Researchers measured Ge (acceptor, (-/0) transition, for Sb-vacancy complex) and found that its defect level above the valence band is 0.3 eV.
When BN (hexagonal, deep acceptor, (0/-), HVPE-grown quasi-bulk; identity assigned by match with calculation, for boron vacancy-hydrogen complex) is measured, the defect level above the valence band is 1.66 eV.
When Si (double donor (+/++), DLTS activation energy, for Ti) is measured, the defect level above the valence band is 0.29 eV.
Researchers measured SiC (P63mc, film, 4H, acceptor; alternative model for temperature dependence of capture cross section, for Al) and found that its defect level above the valence band is 0.22 eV.
Researchers measured Si (hole trap, for Fe) and found that its defect level above the valence band is 0.39 eV.
When Ge (acceptor, impurity concentration below 5e15 cm-3, for In) is measured, the defect level above the valence band is 0.0112 eV.
When Si (stable configuration, electron-irradiated, boron-doped pulled crystal, for interstitial-boron complex, 21 K) is measured, the defect level above the valence band is 0.45 eV.
Researchers measured GaAs (acceptor, Ga site, for Co) and found that its defect level above the valence band is 0.16 eV.